Values from experiment

Fe (Fm-3m, austenite, chemical diffusion at 0.1 wt% C, for C, 1273 K) by measurement -> diffusion coefficient 2.55e-07 cm²/s
Pb (chemical diffusion, 2.0 at.% Mg, for Mg, 523 K) by measurement -> diffusion coefficient 8.6e-10 cm²/s
Cu0.98Zn0.02 (alpha brass, chemical interdiffusion, for Zn, 1023 K) by measurement -> diffusion coefficient 2.5e-10 cm²/s
Pu (chemical diffusion, 0.56 at.% Mg, for Mg, 807 K) by measurement -> diffusion coefficient 4.63e-10 cm²/s
Sn (β, for Sn, along a, 496.25 K) by measurement -> diffusion coefficient 9.29e-11 cm²/s
Si (for As, 1473 K) by measurement -> diffusion coefficient 1.3e-13 cm²/s
NaBr (for Na, 753 K) by measurement -> diffusion coefficient 3.22e-11 cm²/s
Ni0.1Mg0.9O (Fm-3m, rock salt, chemical interdiffusion coefficient, NiO-MgO couple in air, at 10 at% Ni, for Ni, 1643 K) by measurement -> diffusion coefficient 1.25e-11 cm²/s